Experimental results

CaAl2Si4O12(H2O)2 (wairakite, monoclinic, well-ordered natural sample, 298 K) | measured | formation enthalpy -6646.7 kJ/mol
Tl2O (hexagonal, 298 K) | measured | formation enthalpy -167.4 kJ/mol
Ca3(PO4)2 (α, 298 K) | measured | formation enthalpy -4126 kJ/mol
Pb3O4 | measured | formation enthalpy -732.1 kJ/mol
PuO2 (298 K) | measured | formation enthalpy -1056.2 kJ/mol
Cr3C2 (298 K) | measured | formation enthalpy -92.1 kJ/mol
Mg2Ge (Fm-3m, CaF2 type (C1), 298 K) | measured | formation enthalpy -115 kJ/mol
NH4NO3 (Pmmn, G0_11 orthorhombic, 298 K) | measured | formation enthalpy -365.1 kJ/mol
AgSCN (C2/c, 298 K) | measured | formation enthalpy 88 kJ/mol
HoIr (298 K) | measured | formation enthalpy -161 kJ/mol
CaF2 (Fm-3m, fluorite, 298 K) | measured | formation enthalpy -1215 kJ/mol
Na2HPO3(H2O)5 (298 K) | measured | formation enthalpy -2897 kJ/mol